composition	Pockels coefficient (experimental) [pm/V]
KNbO3 (at 633 nm, orthorhombic mm2, r51, unclamped)	105
BaTiO3 (tetragonal perovskite, r51 = r42, unclamped)	1640
LiNbO3 (at 632.8 nm, r13, unclamped, congruent, 10 mol% MgO doped)	11.2
LiNbO3 (largest reported component)	32.2
Ba2NaNb5O15 (at 633 nm, orthorhombic, r33, low frequency (0 MHz))	48
NH4H2AsO4 (at 550 nm, r41, unclamped)	33.5
BaTiO3 (tetragonal, r13, clamped, 546-633 nm)	8
LiIO3 (at 633 nm, r51)	3.3
LiNbO3 (r51, unclamped)	33
LiTaO3 (at 633 nm, r42, clamped (high frequency))	20
(PbMg0.3333Nb0.6667O3)0.67(PbTiO3)0.33 (effective coefficient r_c, poled along <001>, 298 K)	182
Ba2NaNb5O15 (at 633 nm, r51, unclamped)	90
(NH4)2Cd2(SO4)3 (at 546 nm, langbeinite, r41, unclamped)	0.8
LiNbO3 (at 633 nm, trigonal (3m), r13, unclamped)	9.7
KH2PO4 (at 488 nm)	10
InP (r41)	1.3
Bi12SiO20 (at 510 nm, r41, unclamped)	4.4
ZnS (at 650 nm, cubic (-43m), r41, unclamped)	2.1
NH4H2PO4 (-42m, r63, clamped (high frequency))	5.5
LiNbO3 (r33, Ti-diffused waveguide material)	30.8
LiNbO3 (at 633 nm, r22, unclamped, at 1 kHz, single domain)	6.7
KNbO3 (at 633 nm, orthorhombic, r13, unclamped)	28
LiNbO3 (at 633 nm, r33)	34
LiNbO3 (trigonal (3m), r13, high frequency (clamped))	8.6
LiTaO3 (at 633 nm, r33, high frequency (radio frequency or higher))	33
LiNbO3 (at 633 nm, r222 (r22), unclamped, absolute value, congruent doped with 1.7 mol% In, 298 K)	4.8
LiTaO3 (R3c, at 633 nm, r13)	8
LiInS2 (at 1064 nm, r13, unclamped, 298 K)	0.97
ZnTe (at 3410 nm, cubic, point group -43m, r41)	4.2
CsH2AsO4 (tetragonal, point group -42m, r63, unclamped)	18.6
Pb0.92La0.08(Zr0.40Ti0.60)0.98O3 (ceramic, linear coefficient r_c)	102
NH4H2PO4 (at 633 nm, r63)	-7.8